Values from experiment

As measured, MnWO4 (at 589 nm, huebnerite, least principal value) is found to have a refractive index of 2.2.